composition, source, thermal conductivity [W/(m K)]
"HfB2 (ceramic, reaction spark plasma sintered, 95.4% dense, 298 K)", experimental, 107